composition & method & activation energy of ionic conduction [kJ/mol] \\
\hline
Na3PS4 (I-43m, cubic, for Na) & experiment & 27 \\
Na3.2Hf2Si2.2P0.8O12 (ceramic, above 200 C, for Na) & experiment & 18 \\
LiAl11O17 (beta alumina, low-temperature region, from sigma*T Arrhenius fit, for Li, 173 to 453 K) & experiment & 18 \\
KCl (intrinsic, for K, 773 to 998 K) & experiment & 196 \\
Sc2(WO4)3 (Sc2(WO4)3 type, for Sc) & experiment & 56.4 \\
(ZrO2)0.9(Sm2O3)0.1 (fluorite, for O) & experiment & 92 \\
Li10GeP2S12 (LGPS type, for Li) & experiment & 26 \\
Li10GeP2S12 (P42/nmc, for Li) & experiment & 24 \\
Li1.04(OH1.96)Br (on heating, for Li) & experiment & 63 \\
Li6PS5Cl (amorphous, ball-milled, liquid-phase route, for Li) & experiment & 33 \\
(Ba0.3Sr0.2La0.5)2(In0.9Fe0.1)2O5 (ceramic, cubic perovskite, oxide-ion part from fit of sigma*T; oxygen content 5+delta, for O, 973 to 1273 K) & experiment & 97.3 \\
Li10.35Si1.35P1.65S12 (LGPS type, for Li) & experiment & 26 \\